Measured properties

According to lab measurements, GdMnB4 (YCrB4 type, 298 K) has a unit cell of c = 3.451 Å. According to lab measurements, V0.4Nb0.6C has a unit cell of a = 4.337 Å. According to lab measurements, BaAl3(AsO4)(SO4)(OH)6 (R-3m, weilerite) has a unit cell of a = 7.11 Å, c = 17.38 Å. In the laboratory, CePd3S4 (Pm-3n, powder, NaPt3O4 type) shows a unit cell of a = 6.713 Å. According to lab measurements, YbCuAl (P-62m, ZrNiAl type) has a unit cell of a = 6.926 Å, c = 3.986 Å. According to lab measurements, Al2O3 (χ) has a unit cell of a = 5.544 Å. According to lab measurements, Ba0.98La0.01333TiO3 (P4mm, powder, tetragonal perovskite) has a unit cell of a = 3.995 Å, c = 4.017 Å. In the laboratory, Na8Hg3 (R-3c) shows a unit cell of a = 9.228 Å, c = 52.638 Å. In the laboratory, LaN shows a unit cell of a = 5.3 Å. According to lab measurements, Cs3Ho2Br9 (R-3c, powder, Cs3Tl2Cl9 type) has a unit cell of a = 13.603 Å, c = 19.36 Å. According to lab measurements, Ca2Al(OH)6Cl(H2O)2 has a unit cell of a = 5.74 Å, c = 7.8 Å. In the laboratory, La (α, hexagonal, 293 K) shows a unit cell of a = 3.77 Å, c = 12.16 Å. In the laboratory, Al(OH)3 (gibbsite (α), triclinic) shows a unit cell of a = 17.33 Å, b = 10.08 Å, c = 9.73 Å. In the laboratory, Ca2.7Na0.3Al5.9Si18.2O48(H2O)16.3 (epistilbite, natural mineral, Kumoni) shows a unit cell of a = 9.101 Å, b = 17.766 Å, c = 10.242 Å. According to lab measurements, Bi4Si3O12 (I-43d, eulytite) has a unit cell of a = 10.3 Å. According to lab measurements, Zr5Ti7O24 (powder, ordered α-PbO2 superstructure, fersmite type) has a unit cell of a = 14.357 Å, b = 5.325 Å, c = 5.02 Å.